## Nb2C (load 30 g)
Experimental results
microindentation hardness: 2120 kgf/mm²

## Cu (film, electrodeposited from cyanide bath)
Experimental results
microindentation hardness: 120 kgf/mm²